Task: give the experimental result for Pt0.552Rh0.448 (30 wt% Rh, 1373 K).
Answer: shear modulus 74.7 GPa

Task: give the experimental result for Pd (473 K).
Answer: shear modulus 47.76 GPa

Task: give the experimental result for Cu0.7Zn0.3 (yellow brass, nominal 70 Cu 30 Zn).
Answer: shear modulus 38 GPa

Task: give the experimental result for Zn (hcp, commercial purity).
Answer: shear modulus 36 GPa

Task: give the experimental result for Co58Ta7B35 (amorphous).
Answer: shear modulus 91.5 GPa

Q: What shear modulus has been measured for Cu?
A: 46 GPa.

Q: What shear modulus has been measured for Ni (average of experimental values, 298 K)?
A: 79.28 GPa.

Task: give the experimental result for Mn (polycrystal, complex cubic).
Answer: shear modulus 82.6 GPa

Task: give the experimental result for Fe (Im-3m, α).
Answer: shear modulus 80.4 GPa

Q: What shear modulus has been measured for Zn (polycrystal, rolled zinc)?
A: 31 GPa.

Task: give the experimental result for Al (fcc).
Answer: shear modulus 27 GPa

Task: give the experimental result for SiO2 (amorphous, fused quartz).
Answer: shear modulus 31.261 GPa

Q: What shear modulus has been measured for NaF (Fm-3m, rocksalt)?
A: 31 GPa.

Q: What shear modulus has been measured for Sn (β, 293 K)?
A: 18.4 GPa.

Task: give the experimental result for Sn.
Answer: shear modulus 20.8 GPa

Task: give the experimental result for V3Si.
Answer: shear modulus 81.9 GPa

Q: What shear modulus has been measured for MgF2 (tetragonal)?
A: 54.66 GPa.

Q: What shear modulus has been measured for Au (along [111])?
A: 17.64 GPa.

Q: What shear modulus has been measured for Ti?
A: 41.4 GPa.

Q: What shear modulus has been measured for SiO2 (amorphous, fused quartz, fibre, 50 micron diameter)?
A: 33 GPa.

Q: What shear modulus has been measured for Cu (typical textbook value)?
A: 44 GPa.

Q: What shear modulus has been measured for Y3Al5O12 (Ia-3d, ceramic, garnet, Nd-doped laser ceramic)?
A: 115.7 GPa.

Task: give the experimental result for SiO2 (quartz, isotropic mean value for mineral).
Answer: shear modulus 44 GPa

Q: What shear modulus has been measured for Ru (hcp)?
A: 173 GPa.

Task: give the experimental result for Ta (Im-3m, polycrystal, bcc, 298 K).
Answer: shear modulus 69.2 GPa

Q: What shear modulus has been measured for V (Im-3m, A2)?
A: 46.7 GPa.

Q: What shear modulus has been measured for Pt?
A: 60.9 GPa.

Q: What shear modulus has been measured for Fe (298 K)?
A: 80.26 GPa.

Q: What shear modulus has been measured for CaMg(CO3)2 (dolomite)?
A: 45 GPa.

Q: What shear modulus has been measured for ZnO (P63mc, wurtzite, Voigt average from measured single-crystal stiffnesses)?
A: 46 GPa.

Task: give the experimental result for LiIO3 (hexagonal, Hill average of measured adiabatic single-crystal elastic constants, 298 K).
Answer: shear modulus 22.53 GPa

Task: give the experimental result for Be.
Answer: shear modulus 144.8 GPa